Experimental results

[measured] Li0.67H0.33IO3 (P63, α-LiIO3 type): unit cell = a = 5.554 Å, c = 4.947 Å
[measured] CoSbS (pararammelsbergite type, ordered, 298 K): unit cell = a = 5.842 Å, b = 5.951 Å, c = 11.666 Å
[measured] LiI (fcc, 298 K): unit cell = a = 6.012 Å
[measured] Na2UF6 (β1-Na2ThF6 type): unit cell = a = 5.95 Å, c = 3.74 Å